Values from experiment

Researchers measured Mg1.82Fe0.18SiO4 (Fd-3m, ringwoodite, anhydrous) and found that its elastic constant C44 is 130 GPa. Researchers measured Mg2SiO4 (Fd-3m, ringwoodite, adiabatic, 298 K) and found that its elastic constant C44 is 126 GPa. Researchers measured LiNbO3 (trigonal, 3m) and found that its elastic constant C44 is 60 GPa. Researchers measured Li2B4O7 and found that its elastic constant C44 is 58 GPa. When NiO is measured, the elastic constant C44 is 110 GPa. Researchers measured CoO (below Néel temperature, 110 K) and found that its elastic constant C44 is 90 GPa. Researchers measured Be (P63/mmc, hcp, 298 K) and found that its elastic constant C44 is 162 GPa. Researchers measured KNbO3 (Pm-3m, cubic perovskite) and found that its elastic constant C44 is 90 GPa. Researchers measured Zn (hexagonal, adiabatic, 670 K) and found that its elastic constant C44 is 27 GPa. When ZnS (hexagonal, 298 K) is measured, the elastic constant C44 is 29 GPa. Researchers measured GaAs and found that its elastic constant C44 is 60 GPa. Researchers measured ZnSe (cubic, 298 K) and found that its elastic constant C44 is 44 GPa. When KBr (1003 K) is measured, the elastic constant C44 is 4.1 GPa. Researchers measured PbTe (302 K) and found that its elastic constant C44 is 13 GPa. When Ge (Fd-3m, diamond, 300 K) is measured, the elastic constant C44 is 68 GPa. When Sn (white, 300 K) is measured, the elastic constant C44 is 22 GPa. Researchers measured Hg3Ga2Te6 (77 K) and found that its elastic constant C44 is 21 GPa. When Ce (γ) is measured, the elastic constant C44 is 17 GPa. Researchers measured AgCl (300 K) and found that its elastic constant C44 is 6.2 GPa. When Cu (Fm-3m, fcc, 298 K) is measured, the elastic constant C44 is 76 GPa. Researchers measured InAs (adiabatic, 298 K) and found that its elastic constant C44 is 40 GPa. Researchers measured CdTe and found that its elastic constant C44 is 20 GPa. When C (graphite (hexagonal)) is measured, the elastic constant C44 is 4 GPa. When Zr (hexagonal, 298 K) is measured, the elastic constant C44 is 32 GPa. Researchers measured Ni (cubic, 298 K) and found that its elastic constant C44 is 124 GPa. When NaCl (rocksalt, adiabatic) is measured, the elastic constant C44 is 13 GPa. When Bi (adiabatic, 298 K) is measured, the elastic constant C44 is 11 GPa. When TiSe2 (P-3m1, trigonal) is measured, the elastic constant C44 is 14 GPa. Researchers measured Na (cubic, 299 K) and found that its elastic constant C44 is 4.2 GPa. Researchers measured TeO2 (tetragonal, 298 K) and found that its elastic constant C44 is 26 GPa. When Na (Im-3m, bcc) is measured, the elastic constant C44 is 4.3 GPa. Researchers measured TlCl and found that its elastic constant C44 is 7.7 GPa.